Values from experiment

Researchers measured MoCl5 (monoclinic) and found that its heat of fusion is 18.8 kJ/mol.
Researchers measured B2O3 and found that its heat of fusion is 24.1 kJ/mol.
Researchers measured K2B8O13 (derived from formation enthalpies and enthalpy increments of crystal and liquid) and found that its heat of fusion is 149.8 kJ/mol.
When NiBr2 is measured, the heat of fusion is 54 kJ/mol.
Researchers measured Li2TiO3 (B) and found that its heat of fusion is 110.04 kJ/mol.
When CsCl (I) is measured, the heat of fusion is 20.16 kJ/mol.
Researchers measured SrBr2 and found that its heat of fusion is 10.125 kJ/mol.
When SiO2 is measured, the heat of fusion is 9.21 kJ/mol.
Researchers measured Cu(NO3)2(H2O)6 (incongruent, melts in its own crystal water forming trihydrate) and found that its heat of fusion is 36.4 kJ/mol.
When Na2CO3 is measured, the heat of fusion is 29.665 kJ/mol.
Researchers measured Cu (Fm-3m, fcc) and found that its heat of fusion is 12.88 kJ/mol.
Researchers measured Ho (β) and found that its heat of fusion is 11.757 kJ/mol.
When Sr(OH)2 is measured, the heat of fusion is 23 kJ/mol.
When TlSe (β) is measured, the heat of fusion is 22.19 kJ/mol.
When SeOCl2 is measured, the heat of fusion is 4.224 kJ/mol.
When AgNO3 is measured, the heat of fusion is 12.49 kJ/mol.
When Xe (fcc, at triple point) is measured, the heat of fusion is 2.3 kJ/mol.
Researchers measured As2O3 and found that its heat of fusion is 18 kJ/mol.
When Yb is measured, the heat of fusion is 7.7 kJ/mol.
Researchers measured H2O (ice) and found that its heat of fusion is 5.982 kJ/mol.
When Mg (P63/mmc, hcp) is measured, the heat of fusion is 8.5 kJ/mol.
When Rn (at triple point) is measured, the heat of fusion is 3.25 kJ/mol.
Researchers measured Co and found that its heat of fusion is 17.2 kJ/mol.
When Ca is measured, the heat of fusion is 8.661 kJ/mol.
When SbCl3 is measured, the heat of fusion is 12.69 kJ/mol.
When CdI2 is measured, the heat of fusion is 20.71 kJ/mol.
When Ba (bcc) is measured, the heat of fusion is 7.12 kJ/mol.
Researchers measured GeBi2Te4 and found that its heat of fusion is 139 kJ/mol.
When TlNO3 is measured, the heat of fusion is 9.58 kJ/mol.
Researchers measured VOCl3 and found that its heat of fusion is 9.581 kJ/mol.
When Na2WO4 is measured, the heat of fusion is 23.85 kJ/mol.
When TiO2 (rutile) is measured, the heat of fusion is 67 kJ/mol.